Measured properties

formula, source, unit cell
Mo2C (hcp), experimental, "a = 3.002 Å, c = 4.724 Å"
"Hf (Im-3m, β, A2 (bcc), high-temperature phase)", experimental, a = 3.615 Å
(NH4)2Ni(H2O)6(SO4)2 (nickel-boussingaultite), experimental, "a = 6.244 Å, b = 12.469 Å, c = 9.195 Å"
"Ni0.70Ti0.08Fe2.22O4 (Fd-3m, polycrystal, spinel, 298 K)", experimental, a = 8.353 Å
"YAsO4 (I41/amd, chernovite)", experimental, "a = 7.039 Å, c = 6.272 Å"
Ba2CaMoO6 (Fm-3m), experimental, a = 8.376 Å
SbFe2(SiO4)2(OH) (chapmanite), experimental, "a = 5.19 Å, b = 8.99 Å, c = 7.7 Å"
Ca6La4Si2P4O26 (apatite), experimental, "a = 9.57 Å, c = 7.02 Å"
Pb5OH(PO4)3 (H5_7 type), experimental, a = 9.9 Å
"Zn0.9413Hg0.0587 (P63/mmc, hcp (A3))", experimental, "a = 2.67 Å, c = 4.99 Å"
"Mg2In (P-62m, Fe2P type)", experimental, "a = 8.27 Å, c = 3.42 Å"
"La2CuO4 (orthorhombic, distorted K2NiF4 type, reported as Abma, a < b)", experimental, c = 13.149 Å